Task: give the experimental result for Bi2S3 (bismuthinite).
Answer: formation enthalpy -34 kcal/mol

Task: give the experimental result for CdI2 (298 K).
Answer: formation enthalpy -48 kcal/mol

Q: What formation enthalpy has been measured for GeO2 (hexagonal)?
A: -133 kcal/mol.

Q: What formation enthalpy has been measured for NH4Br (solid, 298 K)?
A: -65 kcal/mol.

Task: give the experimental result for Ca2SiO4 (298 K).
Answer: formation enthalpy -538 kcal/mol

Q: What formation enthalpy has been measured for Ir3Si (298 K)?
A: -37 kcal/mol.

Task: give the experimental result for Hf5Si3 (298 K).
Answer: formation enthalpy -134 kcal/mol

Task: give the experimental result for Nd2(SO4)3(H2O)5 (298 K).
Answer: formation enthalpy -1320 kcal/mol